Measured properties

## Pb0.55Bi0.45Ti0.55Sc0.225Fe0.225O3 (ceramic)
Lab-measured results
ferroelectric Curie temperature: 440 °C